Reported measurements

composition, source, hole mobility [cm²/(V s)]
"Si0.939Ge0.061 (p-type, acceptors 1.3e16 cm-3, relaxed, drift, 300 K)", experimental, 327
"TlCl (cubic, 4.8 K)", experimental, 67000
"CdSe (P63mc, wurtzite, 300 K)", experimental, 100
"GaN (film, 1.4e+18 carriers per cm³, p-type, Mg-doped, grown by PAMBE)", experimental, 7.5
"InSb (F-43m, zincblende, 300 K)", experimental, 1000
"Cu2O (film, 3.7e+15 carriers per cm³, as-deposited sputtered film, 9% oxygen partial pressure, Hall, 298 K)", experimental, 0.65
"GaAs (2.4e+18 carriers per cm³, p-type, 297 K)", experimental, 102
"GaN (high purity, 300 K)", experimental, 30
"Mg3Sb2 (P-3m1, trigonal)", experimental, 100
"Cu3AsS4 (7.8e+19 carriers per cm³, orthorhombic, Hall)", experimental, 0.008
Y3Fe5O12 (1273 K), experimental, 0.25
Sb2S3 (300 K), experimental, 10
"ZnTe (film, 1.7e+18 carriers per cm³, p-type, polycrystalline, 2 at.% Cu, annealed at 400 C, Hall, 298 K)", experimental, 13
"SiC (P63mc, 4H)", experimental, 140
"BP (adamantine, Hall, 300 K)", experimental, 500
"Bi0.36Sb1.64Te3 (R-3m, polycrystal, melt-spun and spark plasma sintered, highest of sample series, trace Te, Hall, 298 K)", experimental, 254